Reported measurements

Cu (173 K) by measurement -> volume thermal expansion coefficient 42 10⁻⁶/K
Fe (273 to 373 K) by measurement -> volume thermal expansion coefficient 35.5 10⁻⁶/K
Sn (β (white tin, tetragonal), 373 K) by measurement -> volume thermal expansion coefficient 71.4 10⁻⁶/K
MgO (Fm-3m, periclase, assessed, 298 K) by measurement -> volume thermal expansion coefficient 31.05 10⁻⁶/K
Fe (solid at melting point) by measurement -> volume thermal expansion coefficient 57 10⁻⁶/K
S (85 to 290 K) by measurement -> volume thermal expansion coefficient 115.2 10⁻⁶/K
TlCl (Pm-3m, CsCl type, 298 K) by measurement -> volume thermal expansion coefficient 158.05 10⁻⁶/K
CrOCl (78 to 300 K) by measurement -> volume thermal expansion coefficient 23 10⁻⁶/K
Re (solid at melting point, 3459 K) by measurement -> volume thermal expansion coefficient 49.2 10⁻⁶/K
YAlO3 by measurement -> volume thermal expansion coefficient 24.6 10⁻⁶/K
Mg2Si2O6 (Pbca, orthoenstatite, mean from room temperature) by measurement -> volume thermal expansion coefficient 42.3 10⁻⁶/K
VOBr (78 to 300 K) by measurement -> volume thermal expansion coefficient 30 10⁻⁶/K
Sr3B2SiO8 (powder, 923 K) by measurement -> volume thermal expansion coefficient 27.1 10⁻⁶/K
Al (373 K) by measurement -> volume thermal expansion coefficient 73.5 10⁻⁶/K
CaFeSiO4 (Fe-monticellite, 1073 K) by measurement -> volume thermal expansion coefficient 38 10⁻⁶/K
Y2W3O12 (Pbcn, orthorhombic, 323 to 973 K) by measurement -> volume thermal expansion coefficient -19.15 10⁻⁶/K